formula, source, bond length [Å]
"BaSi2O5 (Pnma, sanbornite, shortest Si-O distance, to non-bridging O, for Si-O)", measured, 1.6
"CePO4 (P21/c, monazite type, average over ninefold coordination, for Ce-O)", measured, 2.55
"SnS (Pnma, orthorhombic, shortest of several unequal Sn-S distances, for Sn-S)", measured, 2.62
"Na2AuBi (orthorhombic Na2AuBi type, for Na-Na)", measured, 3.438